Measured properties

compound & method & unit cell \\
\hline
CaSO4(H2O)2 (gypsum) & experiment & a = 5.679 Å, b = 15.202 Å, c = 6.522 Å \\
TbOF (R-3m, rhombohedral, hexagonal axes) & experiment & a = 3.844 Å, c = 19.13 Å \\
RhBi4 (Ia-3d, α, cubic Ia3d) & experiment & a = 14.928 Å \\
MgCe6Si2S14 (hexagonal) & experiment & a = 10.287 Å \\
ThPb3 (Pm-3m, powder, L12, 298 K) & experiment & a = 4.856 Å \\
InBi (P4/nmm, tetragonal PbO (B10) type) & experiment & c = 4.773 Å \\
NbGe2 (P6222, CrSi2 type) & experiment & a = 4.967 Å, c = 6.784 Å \\
Ce (α, hexagonal) & experiment & a = 3.65 Å \\
SmO (Fm-3m, rock salt, phase prepared at high pressure) & experiment & a = 4.943 Å \\
(Mn(H2O)4)(Al(PO3(OH))2(OH))(H2O)2 (sinkankasite) & experiment & a = 9.59 Å, b = 9.818 Å, c = 6.86 Å \\
K2HgNi(NO2)6 (J2_1 or related cubic structure) & experiment & a = 10.31 Å \\
Er0.22In0.24Au0.54 (Im-3m, powder, W type, disordered cubic subcell, annealed at 500 C) & experiment & a = 3.43 Å \\
CuGaTe2 (298 K) & experiment & a = 5.99 Å \\
KBr & experiment & a = 6.58 Å \\
MnTiO3 (R-3c, MnTiO3 II, disordered ilmenite (high-pressure form, quenched)) & experiment & a = 5.205 Å, c = 13.699 Å \\
Ag2In2SiSe2.94S3.06 (monoclinic) & experiment & a = 12.409 Å, b = 7.315 Å, c = 12.36 Å \\
YSe (Fm-3m, NaCl type, 298 K) & experiment & a = 5.711 Å \\
FeNi2S4 (Fd-3m, violarite, spinel type, 298 K) & experiment & a = 9.464 Å \\
LiNH2 (I-4, tetragonal) & experiment & a = 5.01 Å, c = 10.22 Å \\
HIO3 (α) & experiment & a = 5.888 Å, b = 7.733 Å, c = 5.538 Å \\
Zn(H2O)6SiF6 (S6_1) & experiment & a = 9.33 Å, c = 9.65 Å \\
CuTbPbSe3 (orthorhombic) & experiment & a = 10.603 Å, b = 4.068 Å, c = 13.414 Å \\
NH3 (cubic, molecular centres on fcc lattice) & experiment & a = 5.15 Å \\
Cu1.79S (digenite (cubic, deformed fluorite), Cu-rich side, 298 K) & experiment & a = 5.569 Å \\
Zr4C2S2 (hexagonal) & experiment & a = 3.39 Å, c = 12.1 Å \\
Ni0.676Fe0.35Si1.9545 (ξ) & experiment & a = 5.393 Å \\
Ca2Y2Al4(SiO4)4O2(OH)2 (pilawite-(Y), natural mineral) & experiment & a = 8.558 Å, b = 7.26 Å, c = 11.182 Å \\
LiHoO2 (powder, monoclinic) & experiment & a = 6.14 Å, b = 6.19 Å, c = 6.23 Å \\
NpF6 (orthorhombic) & experiment & a = 9.91 Å, b = 8.97 Å, c = 5.21 Å \\
Co2Si (δ-Ni2Si type) & experiment & a = 4.918 Å, b = 3.738 Å, c = 7.109 Å \\
Rh (α) & experiment & a = 3.804 Å \\
In4SbTe3 (cubic) & experiment & a = 6.128 Å \\